Laboratory data

- FeAsS (arsenopyrite, 298 K): standard entropy (experimental) 68.5 J/(mol K)
- MnCl2 (298 K): standard entropy (experimental) 117.2 J/(mol K)
- BaMoO4 (tetragonal): standard entropy (experimental) 149 J/(mol K)
- V2O3 (298.15 K): standard entropy (experimental) 98.16 J/(mol K)
- Al2TiO5 (298 K): standard entropy (experimental) 109.7 J/(mol K)
- CdSe (α, second-law evaluation of vapour pressures, 298.15 K): standard entropy (experimental) 84.1 J/(mol K)
- MnS (alabandite, 298 K): standard entropy (experimental) 78.2 J/(mol K)
- Na2SO3: standard entropy (experimental) 146.02 J/(mol K)